{"formula": "Ca4Si2O7F2 (P21/c, at 589 nm, cuspidine, middle principal value)", "source": "experimental", "refractive index": 1.595}
{"formula": "TiO2 (I41/amd, at 589 nm, anatase, along c, 723 K)", "source": "experimental", "refractive index": 2.4853}
{"formula": "LiF (long-wavelength electronic limit n_inf, extrapolated)", "source": "experimental", "refractive index": 1.388}
{"formula": "Tl3AsSe3 (at 9917 nm, in the basal plane, 300 K)", "source": "experimental", "refractive index": 3.336}
{"formula": "Na2.58Al21.81O34 (β-alumina, along c)", "source": "experimental", "refractive index": 1.6254}
{"formula": "SnO2 (P42/mnm, at 589 nm, cassiterite, yellow light, in the basal plane)", "source": "experimental", "refractive index": 1.9923}
{"formula": "Ca(VO)(Si4O10)(H2O)4 (Cmc21, at 589 nm, pentagonite, middle principal value)", "source": "experimental", "refractive index": 1.544}
{"formula": "(NH4)2SO4 (at 589 nm, orthorhombic, least principal value, 298 K)", "source": "experimental", "refractive index": 1.521}
{"formula": "Na3(SO4)(NO3)(H2O) (at 589 nm, darapskite, monoclinic, least principal value)", "source": "experimental", "refractive index": 1.391}
{"formula": "ZnS (powder, white pigment, average index)", "source": "experimental", "refractive index": 2.37}
{"formula": "MgCrO4(H2O)7 (P212121, at 589 nm, orthorhombic, middle principal value)", "source": "experimental", "refractive index": 1.55}
{"formula": "LiNbO3 (along c)", "source": "experimental", "refractive index": 2.1554}
{"formula": "C (at 486.1 nm, diamond)", "source": "experimental", "refractive index": 2.4354}
{"formula": "Y3Al5O12 (at 589 nm, cubic, synthetic)", "source": "experimental", "refractive index": 1.833}
{"formula": "KCl (at 8840 nm, sylvine)", "source": "experimental", "refractive index": 1.461}
{"formula": "GaP (at 550 nm)", "source": "experimental", "refractive index": 3.4}
{"formula": "K2H2P2O6(H2O)2 (at 589 nm, middle principal value, 298 K)", "source": "experimental", "refractive index": 1.5314}
{"formula": "GaAs0.875P0.125 (polycrystal, at 1030 nm, Se- or Te-doped, n~1e18 cm-3, 300 K)", "source": "experimental", "refractive index": 3.41}
{"formula": "Si3N4 (amorphous, film, at 632.8 nm)", "source": "experimental", "refractive index": 1.926}
{"formula": "As2O3 (at 589 nm)", "source": "experimental", "refractive index": 1.755}
{"formula": "KH2PO4 (wavelength within 546-633 nm, along c)", "source": "experimental", "refractive index": 1.47}
{"formula": "Al2SiO4F2 (at 486.1 nm, topaz, middle principal value)", "source": "experimental", "refractive index": 1.6234}
{"formula": "BaBr2 (at 589 nm, single index listed)", "source": "experimental", "refractive index": 1.75}
{"formula": "PbSbO2Cl (at 671 nm, middle principal value)", "source": "experimental", "refractive index": 2.35}
{"formula": "GeSe4 (amorphous, at 5000 nm)", "source": "experimental", "refractive index": 2.401}
{"formula": "Al2O3 (film, at 1600 nm, substrate at 40 or 300 C)", "source": "experimental", "refractive index": 1.59}
{"formula": "TiO2 (I41/amd, film, anatase, cathodic arc deposited, 298 K)", "source": "experimental", "refractive index": 2.62}
{"formula": "KAlSi3O8 (at 589 nm, adularia, natural, 90.6 mol% Or, 7.4% Ab, least principal value)", "source": "experimental", "refractive index": 1.5189}
{"formula": "ZrSiO4 (at 589 nm, zircon, high (crystalline) zircon, least principal value)", "source": "experimental", "refractive index": 1.925}
{"formula": "KMg3AlSi3O10F2 (at 589 nm, monoclinic fluorphlogopite, greatest principal value)", "source": "experimental", "refractive index": 1.547}
{"formula": "CaF2 (Fm-3m, at 435.8 nm, fluorite)", "source": "experimental", "refractive index": 1.4395}
{"formula": "PbCrO4 (at 589 nm, monoclinic, greatest principal value, 298 K)", "source": "experimental", "refractive index": 2.66}